Measured properties

LiBr | measured | bulk modulus 24.7 GPa
Rb (body-centered cubic) | measured | bulk modulus 3.144 GPa
Pb (Fm-3m, fcc) | measured | bulk modulus 42.97 GPa
MgO (periclase, isothermal, 300 K) | measured | bulk modulus 160.1 GPa
Fe (120 K) | measured | bulk modulus 171.1 GPa
In (tetragonal, 298 K) | measured | bulk modulus 41.1 GPa
ZnS (sphalerite, isotropic polycrystalline average) | measured | bulk modulus 75.2 GPa
Ag (fcc, commercial purity) | measured | bulk modulus 100 GPa
Al2O3 (R-3c, ceramic, α, 99.5% pure, not fully dense (3.87 g/cm3)) | measured | bulk modulus 227 GPa
Si3N4 (Fd-3m, cubic spinel, isentropic, Birch-Murnaghan fit to shock data, zero-pressure density assumed) | measured | bulk modulus 300 GPa
TeO2 (tetragonal) | measured | bulk modulus 44.4 GPa
MgO (periclase, from measured single-crystal elastic constants) | measured | bulk modulus 162.9 GPa
Ir (isothermal, 298 K) | measured | bulk modulus 355 GPa
Fe6N2 (ε) | measured | bulk modulus 172 GPa
Fe (bcc) | measured | bulk modulus 172 GPa
Ni (polycrystal, unmagnetised, hard, approximate, 293 K) | measured | bulk modulus 187.6 GPa
Gd (P63/mmc, hcp) | measured | bulk modulus 35 GPa
TiO2 (P42/mnm, rutile, adiabatic) | measured | bulk modulus 215.5 GPa
PbCl2 (orthorhombic, adiabatic, Hill average of single-crystal constants, 298 K) | measured | bulk modulus 28.94 GPa
TbMnO3 (Pnma, powder, orthorhombic distorted perovskite, Birch-Murnaghan fit, 298 K) | measured | bulk modulus 188 GPa
Ne (solid, 4 K) | measured | bulk modulus 1.11 GPa
ZnS (sphalerite, isothermal) | measured | bulk modulus 76.5 GPa
Co74Fe6B20 (amorphous) | measured | bulk modulus 166 GPa
BaSO4 (barite) | measured | bulk modulus 53 GPa
Al5SiO9.5 (Pbam, mullite, isotropic average) | measured | bulk modulus 173.6 GPa
CuZn (adiabatic, from single-crystal elastic constants, 298 K) | measured | bulk modulus 116.1 GPa
CsH (Fm-3m, NaCl structure) | measured | bulk modulus 8 GPa
Ge (Fd-3m, diamond structure, 295 K) | measured | bulk modulus 74.9 GPa
KI (Fm-3m, NaCl structure, adiabatic, 298 K) | measured | bulk modulus 11.7 GPa
V (Im-3m, bcc) | measured | bulk modulus 156 GPa
Nd | measured | bulk modulus 32.7 GPa
Ti0.7719Nb0.2083Sn0.0198 (Im-3m, β (bcc), composition converted from wt%) | measured | bulk modulus 110 GPa